Measured properties

- PbTe (2.5e+19 carriers per cm³, p-type, Tl-doped, 0.3 at. %, Hall, 77 K): hole mobility (measured) 1670 cm²/(V s)
- GaN (film, 4.5e+17 carriers per cm³, p-type, Mg-doped, grown by MBE): hole mobility (measured) 6 cm²/(V s)
- InP (low-field): hole mobility (measured) 150 cm²/(V s)
- C (Fd-3m, diamond, 298 K): hole mobility (measured) 2000 cm²/(V s)
- CuInS2 (1e+17 carriers per cm³, p-type, annealed under maximum S): hole mobility (measured) 15 cm²/(V s)
- Si (1.1e+18 carriers per cm³, p-type, B-doped, Hall, 298 K): hole mobility (measured) 132 cm²/(V s)
- Si0.826Ge0.174 (film, p-type, acceptors 6.05e19 cm-3, strained on Si, LPCVD, in-plane, drift, 300 K): hole mobility (measured) 44 cm²/(V s)
- InSb (F-43m, zinc blende): hole mobility (measured) 740 cm²/(V s)